{"formula": "ZnFe4(SO4)6(OH)2(H2O)18 (at 589 nm, zincocopiapite, single value)", "source": "experimental", "refractive index": 1.554}
{"formula": "NaH2PO4(H2O)2 (at 589 nm, single value listed)", "source": "experimental", "refractive index": 1.4629}
{"formula": "SiO2 (at 589 nm, coesite, monoclinic)", "source": "experimental", "refractive index": 1.599}
{"formula": "LiAlSi4O10(H2O)2.5 (at 589 nm, no visible birefringence)", "source": "experimental", "refractive index": 1.48}
{"formula": "Mg(OH)2 (P-3m1, at 589 nm, brucite, mean over optical directions)", "source": "experimental", "refractive index": 1.567}
{"formula": "Na2ZrSi6O12(OH)6 (Pbcn, at 589 nm, hydroterskite, natural crystal, Zr site partly Ti, Fe, Nb; Na-deficient, greatest principal value)", "source": "experimental", "refractive index": 1.571}
{"formula": "SbSI (middle principal value)", "source": "experimental", "refractive index": 3.2}
{"formula": "BaTiO3 (at 630 nm, tetragonal, in the basal plane, 298 K)", "source": "experimental", "refractive index": 2.42}
{"formula": "Ca2Nb2O7 (at 632.8 nm, monoclinic, least principal value)", "source": "experimental", "refractive index": 1.97}
{"formula": "Ca3Al2(GeO4)3 (at 589 nm)", "source": "experimental", "refractive index": 1.796}
{"formula": "Ta2O5 (film, ion-beam sputtered)", "source": "experimental", "refractive index": 2.17}
{"formula": "AgFe3(SO4)2(OH)6 (at 589 nm, in the basal plane)", "source": "experimental", "refractive index": 1.882}